Laboratory data

[measured] EuRu4P12 (Im-3, filled skutterudite, Curie-Weiss fit above 50 K, for Eu, along [111]): effective paramagnetic moment = 7.69 μB